Reported measurements

Na2CO3(H2O)10 (Cc, natron) by measurement -> density 1.46 g/cm³
K5Mo(CN)7(H2O) (P1) by measurement -> density 2.12 g/cm³
Li3BN2 (β, monoclinic, calculated from X-ray cell) by measurement -> density 1.737 g/cm³
S (α, yellow, rhombic, 293 K) by measurement -> density 2.07 g/cm³
TaCl5 (monoclinic) by measurement -> density 3.68 g/cm³
BeMg3Al8O16 (taaffeite) by measurement -> density 3.61 g/cm³
Na2MgAlF7 (weberite) by measurement -> density 2.96 g/cm³
Ag (298 K) by measurement -> density 10.4 g/cm³